Values from experiment

- IrF6 (298 K): formation enthalpy (lab-measured) -580 kJ/mol
- Pt(OH)2 (298 K): formation enthalpy (lab-measured) -352 kJ/mol
- FeSO4 (298.15 K): formation enthalpy (lab-measured) -929 kJ/mol
- TiO2: formation enthalpy (lab-measured) -938 kJ/mol
- CaTiSiO5 (sphene, 298 K): formation enthalpy (lab-measured) -2600 kJ/mol
- Ca3Si2O7 (rankinite, 298.15 K): formation enthalpy (lab-measured) -3950 kJ/mol
- BeCl2 (298 K): formation enthalpy (lab-measured) -469 kJ/mol
- ZrC (face-centred cubic, 298 K): formation enthalpy (lab-measured) -192 kJ/mol
- Gd2O3: formation enthalpy (lab-measured) -1820 kJ/mol
- GaF3 (298 K): formation enthalpy (lab-measured) -1170 kJ/mol
- HgS (F-43m, metacinnabar, 298 K): formation enthalpy (lab-measured) -53 kJ/mol
- Ti0.33H0.67: formation enthalpy (lab-measured) -42 kJ/mol
- UGa3 (Pm-3m, Cu3Au type, 298 K): formation enthalpy (lab-measured) -102 kJ/mol
- CaCO3 (298 K): formation enthalpy (lab-measured) -1210 kJ/mol
- Ag8SnSe6 (saturated with bromine, extrapolated from 210-250 C, 298 K): formation enthalpy (lab-measured) -336 kJ/mol
- SrCl2(H2O)6 (298 K): formation enthalpy (lab-measured) -2620 kJ/mol
- CrO2 (298 K): formation enthalpy (lab-measured) -596 kJ/mol
- MgTiO3 (geikielite, 298 K): formation enthalpy (lab-measured) -1570 kJ/mol
- Mg3Si4O10(OH)2 (talc, 298 K): formation enthalpy (lab-measured) -5900 kJ/mol
- H0.21VO2.33 (298 K): formation enthalpy (lab-measured) -774 kJ/mol
- Fe2Si2O6 (Pbca, ferrosilite, 298 K): formation enthalpy (lab-measured) -2390 kJ/mol
- CuCl (nantokite, 298 K): formation enthalpy (lab-measured) -137 kJ/mol
- NiSO4(H2O)7: formation enthalpy (lab-measured) -3000 kJ/mol
- DyCl3 (monoclinic): formation enthalpy (lab-measured) -999 kJ/mol